Experimental results

Si (interstitial mechanism, for He) | measured | diffusion prefactor D0 0.11 cm²/s
U (polycrystal, γ, for U, 1073 to 1323 K) | measured | diffusion prefactor D0 0.00117 cm²/s
Si (for Ga) | measured | diffusion prefactor D0 54 cm²/s
Nb (for O, 423 K) | measured | diffusion prefactor D0 0.015 cm²/s